Experimental results

According to lab measurements, Sn (I41/amd, β, 77 K) has an elastic constant C44 of 26.2 GPa.
In the laboratory, NaFe3B3Al6Si6O27(OH)3F (schorl) shows an elastic constant C44 of 65 GPa.
In the laboratory, CeO2 (Fm-3m, fluorite, 298 K) shows an elastic constant C44 of 60 GPa.
According to lab measurements, Eu3Fe5O12 (Ia-3d, garnet) has an elastic constant C44 of 76.2 GPa.
According to lab measurements, NaCl (rock-salt) has an elastic constant C44 of 12.7 GPa.
According to lab measurements, CsH2AsO4 has an elastic constant C44 of 6.66 GPa.
According to lab measurements, AgI (β, constant electric field, 298 K) has an elastic constant C44 of 3.73 GPa.
In the laboratory, Al shows an elastic constant C44 of 31 GPa.
According to lab measurements, Pb0.9823Tl0.0177 (77 K) has an elastic constant C44 of 18.01 GPa.
In the laboratory, Ag (298 K) shows an elastic constant C44 of 45.3 GPa.
According to lab measurements, Na (Im-3m, bcc, adiabatic, 80 K) has an elastic constant C44 of 5.9 GPa.
In the laboratory, GaAs (cubic) shows an elastic constant C44 of 60 GPa.
In the laboratory, Be (P63/mmc, hcp α, 99.1% pure, 473 K) shows an elastic constant C44 of 148.7 GPa.
In the laboratory, Ti (hexagonal, 873 K) shows an elastic constant C44 of 34.8 GPa.
In the laboratory, Si (cubic, 298 K) shows an elastic constant C44 of 79.62 GPa.
In the laboratory, CaSO4(H2O)2 (gypsum) shows an elastic constant C44 of 8.6 GPa.
According to lab measurements, Cu0.518Zn0.482 (β, adiabatic, 298 K) has an elastic constant C44 of 82.2 GPa.
According to lab measurements, Sn (gray tin) has an elastic constant C44 of 36.2 GPa.
According to lab measurements, RbCl (90 K) has an elastic constant C44 of 4.92 GPa.
According to lab measurements, SiO2 (α-quartz, 298 K) has an elastic constant C44 of 58.65 GPa.
In the laboratory, RbF (300 K) shows an elastic constant C44 of 9.25 GPa.
According to lab measurements, Pb (4.2 K) has an elastic constant C44 of 19.42 GPa.
In the laboratory, Zn (hexagonal, 298 K) shows an elastic constant C44 of 38 GPa.
According to lab measurements, KF (Fm-3m, NaCl type, 300 K) has an elastic constant C44 of 12.52 GPa.
In the laboratory, InSb (F-43m, zinc blende) shows an elastic constant C44 of 31.32 GPa.
According to lab measurements, LiTaO3 has an elastic constant C44 of 96 GPa.
According to lab measurements, SrF2 has an elastic constant C44 of 31 GPa.
According to lab measurements, KI (Fm-3m, NaCl structure, adiabatic, 4.2 K) has an elastic constant C44 of 3.68 GPa.
According to lab measurements, Mg2SiO4 (forsterite (olivine), 298 K) has an elastic constant C44 of 66.7 GPa.
According to lab measurements, LiF has an elastic constant C44 of 63.6 GPa.
In the laboratory, Cs (Im-3m, bcc, 78 K) shows an elastic constant C44 of 1.48 GPa.
According to lab measurements, HgTe (290 K) has an elastic constant C44 of 21.16 GPa.